Reported measurements

formula & method & unit cell \\
\hline
TiO2 (I41/amd, powder, anatase, sol-gel, annealed at 773 K, 44 nm crystallites) & experiment & a = 3.78 Å, c = 9.51 Å \\
Ba(Mg0.5W0.5)O3 (perovskite, (NH4)3FeF6 type) & experiment & a = 8.1 Å \\
Bi (hexagonal) & experiment & a = 4.55 Å \\
CaHI (P4/nmm, PbFCl type) & experiment & a = 4.07 Å, c = 8.94 Å \\
WO3 & experiment & a = 7.31 Å, b = 7.54 Å, c = 7.7 Å \\
MgDy (cubic) & experiment & a = 3.77 Å \\
Ga2S3 (F-43m, α (B3), modification below 550 C) & experiment & a = 5.18 Å \\
EuBa2Cu3O7 (oxygen content 7-δ) & experiment & c = 11.71 Å \\
KAl2Si3BO10(OH)2 (boromuscovite 2M1) & experiment & a = 5.08 Å, b = 8.79 Å, c = 19.82 Å \\
Rb2SnCl6 (Fm-3m, K2PtCl6 type (J11)) & experiment & a = 10.12 Å \\
Ni(OH)2 (P-3m1, powder, CdI2 type) & experiment & c = 4.6 Å \\
CdIn2Se4 (298 K) & experiment & a = 5.82 Å, c = 5.82 Å \\